composition & method & refractive index \\
\hline
KNO3 (at 589 nm, niter, orthorhombic, middle principal value) & experiment & 1.5 \\
Yb2O3 (at 589 nm, cubic) & experiment & 1.9 \\
CaCu(AsO4)(OH) (at 589 nm, conichalcite, natural crystal, minor V for As, least principal value) & experiment & 1.8 \\
NiCl2(H2O)6 (at 589 nm, monoclinic, single value listed) & experiment & 1.6 \\
Pb5Fe2(VO4)2O4 (at 589 nm, heyite, middle principal value) & experiment & 2.2 \\
Al(OH)3 (at 589 nm, gibbsite, least principal value) & experiment & 1.6 \\
Ni6Fe2(SO4)(OH)16(H2O)7 (at 589 nm, hydrohonessite, in the basal plane) & experiment & 1.6 \\
Cu2SO5 (C2/m, at 589 nm, dolerophanite, middle principal value) & experiment & 1.8 \\